Measured properties

## Be(OH)2 (α)
Experimental results
density: 1.92 g/cm³

## Pu (δ, 593 K)
Experimental results
density: 15.9 g/cm³

## B4C (ceramic, listed as bulk density)
Experimental results
density: 2.51 g/cm³

## Sb2O3 (valentinite)
Experimental results
density: 5.67 g/cm³

## TaN (hexagonal)
Experimental results
density: 14.4 g/cm³

## Mg(ClO4)2(H2O)6 (orthorhombic)
Experimental results
density: 1.98 g/cm³

## Cu3(CO3)2(OH)2 (azurite)
Experimental results
density: 3.7 g/cm³

## NbAs (tetragonal)
Experimental results
density: 7.93 g/cm³

## SiO2 (β-cristobalite (high), high-temperature phase)
Experimental results
density: 2.2 g/cm³

## NaCl (Fm-3m, rock salt, 298 K)
Experimental results
density: 2.18 g/cm³

## PbIn2S4 (monoclinic, calculated from X-ray cell)
Experimental results
density: 5.23 g/cm³

## CaMg(CO3)2 (dolomite, specific gravity, 298 K)
Experimental results
density: 2.86 g/cm³

## YH2
Experimental results
density: 4.3 g/cm³

## Sr(NO3)2 (powder, cubic, 293 K)
Experimental results
density: 2.985 g/cm³

## HfC (ceramic, 298 K)
Experimental results
density: 12.7 g/cm³

## C (fcc fullerene)
Experimental results
density: 1.72 g/cm³

## Al23O27N5 (Fd-3m, polycrystal, γ-AlON, cubic spinel structure)
Experimental results
density: 3.69 g/cm³

## CoAsS (Pca21, cobaltite)
Experimental results
density: 6.3 g/cm³

## VI3 (298 K)
Experimental results
density: 5.21 g/cm³

## Al2SiO5 (andalusite, 293 K)
Experimental results
density: 3.14 g/cm³

## AlN (ceramic)
Experimental results
density: 3.25 g/cm³

## K2Na2Sn3S8 (monoclinic, calculated from X-ray cell)
Experimental results
density: 3.188 g/cm³

## SiC (α (hexagonal))
Experimental results
density: 3.22 g/cm³

## CaSi3Al2O10(H2O)3 (scolecite)
Experimental results
density: 2.3 g/cm³